Researchers measured Sm2O2SO4 and found that its density is 6.45 g/cm³.

When PbCl2 is measured, the density is 5.99 g/cm³.

Researchers measured FeTe and found that its density is 6.8 g/cm³.

When Cs2CdGe3Se8 (orthorhombic) is measured, the density is 4.683 g/cm³.

When MgFe2(PO4)2(OH)2(H2O)8 (P-1, ushkovite, measured specific gravity) is measured, the density is 2.38 g/cm³.

When NiO is measured, the density is 6.9 g/cm³.

When Mg3Si4O10(OH)2 (talc, pigment, from specific gravity) is measured, the density is 2.77 g/cm³.

Researchers measured Er2S3 and found that its density is 6.05 g/cm³.

Researchers measured Ca3Fe2(SiO4)3 (andradite garnet) and found that its density is 3.75 g/cm³.

When LuI3 (R-3, Ce-doped, 2 mol%) is measured, the density is 5.68 g/cm³.

Researchers measured CuY3SnSe7 (hexagonal, calculated from X-ray cell) and found that its density is 5.8564 g/cm³.

When InSbSe3 (α, orthorhombic, calculated from lattice parameters) is measured, the density is 6.11 g/cm³.

Researchers measured Ga (orthorhombic (oC8), 298 K) and found that its density is 5.91 g/cm³.

When AcCl3 is measured, the density is 4.81 g/cm³.

Researchers measured CoAl2O4 (293 K) and found that its density is 4.37 g/cm³.

Researchers measured Ni3Al and found that its density is 7.293 g/cm³.

When Ag2Al (P63/mmc, Mg type (hP2)) is measured, the density is 8.12 g/cm³.

Researchers measured NaMnF3 and found that its density is 3.492 g/cm³.

When Ni3(AsO4)2(H2O)8 (annabergite, specific gravity) is measured, the density is 3 g/cm³.

When Dy6Ge2.5S14 (hexagonal, experimental density) is measured, the density is 5.52 g/cm³.

Researchers measured Ni60Zr40 (amorphous) and found that its density is 7.81 g/cm³.

When Cu (Fm-3m, fcc, 99.999% Cu, 293 K) is measured, the density is 8.959 g/cm³.

When NdB6 (cubic, 298 K) is measured, the density is 4.93 g/cm³.

Researchers measured NdS (cubic) and found that its density is 6.36 g/cm³.